CdS (slow component, for Ag, 573 to 773 K) by measurement -> activation energy of diffusion 1.2 eV
Ti (Im-3m, β, below about 1200 C, for P) by measurement -> activation energy of diffusion 1.0451 eV
NiO (preliminary, approximate, for Cl) by measurement -> activation energy of diffusion 1.6578 eV
TiO2 (for O, 1133 to 1298 K) by measurement -> activation energy of diffusion 3.17 eV
Ta (bcc, activation enthalpy of Snoek relaxation, interstitial solute jumps, for O) by measurement -> activation energy of diffusion 1.1 eV
Si (intrinsic, substitutional dopant, for Sb) by measurement -> activation energy of diffusion 3.98 eV
AgCl (interstitialcy mechanism, for Ag, 653 to 713 K) by measurement -> activation energy of diffusion 1.13 eV
TiO2 (P42/mnm, rutile, volume diffusion, for O) by measurement -> activation energy of diffusion 2.6 eV
Ag2Se (polycrystal, for Ag, 423 to 553 K) by measurement -> activation energy of diffusion 0.12 eV
Zr0.85Ca0.15O1.85 (Fm-3m, cubic fluorite, for O) by measurement -> activation energy of diffusion 1.22 eV
Li (for Pb) by measurement -> activation energy of diffusion 1.09 eV
Ca0.67Na0.33Al1.67Si2.33O8 (plagioclase, in air, for Nd, along perpendicular to [010]) by measurement -> activation energy of diffusion 4.9438 eV
Si (approximate value, for Er) by measurement -> activation energy of diffusion 5 eV
Si (for Sb, along [111], 1368 to 1653 K) by measurement -> activation energy of diffusion 3.95 eV
ZrO2 (monoclinic, for O) by measurement -> activation energy of diffusion 2.3 eV
SiC (P63mc, 4H, intrinsic, for C, 2373 to 2623 K) by measurement -> activation energy of diffusion 8.5 eV
Ge (for Ge, 1060 to 1200 K) by measurement -> activation energy of diffusion 3.1656 eV
SiO2 (amorphous, film, from ion drift mobility, for Cu) by measurement -> activation energy of diffusion 0.93 eV
Pb (dilute solution, for Tl, 479 to 596 K) by measurement -> activation energy of diffusion 1.06 eV
As2Se3 (amorphous, range extends above glass softening temperature, for Ag, 353 to 483 K) by measurement -> activation energy of diffusion 0.89 eV
CaZr0.9In0.1O3 (ceramic, tracer diffusion, dry O2, oxygen-deficient (O3-δ), for O, 773 to 1273 K) by measurement -> activation energy of diffusion 2.3 eV
Bi2Te3 (for Cd, along c) by measurement -> activation energy of diffusion 1.8 eV
Ta (Im-3m, bcc, for N) by measurement -> activation energy of diffusion 1.6045 eV
BeO (P63mc, wurtzite, for O, 1673 to 2173 K) by measurement -> activation energy of diffusion 2.13 eV
Nb (interstitial impurity, for O) by measurement -> activation energy of diffusion 1.2 eV
InSb (low concentration limit, for Zn) by measurement -> activation energy of diffusion 0.7 eV
Cu (fcc, for Zn) by measurement -> activation energy of diffusion 2 eV
SiO2 (amorphous, molecular diffusion of oxygen, for O2) by measurement -> activation energy of diffusion 1.1708 eV
NiO (impurity diffusion, for Co, 1073 to 1973 K) by measurement -> activation energy of diffusion 2.52 eV
Fe (alpha, low-temperature process, first term of two-exponential fit, for C) by measurement -> activation energy of diffusion 0.85861 eV
Fe (Im-3m, α, for C) by measurement -> activation energy of diffusion 0.78489 eV
Ge (for Sb, 873 to 1123 K) by measurement -> activation energy of diffusion 2.4 eV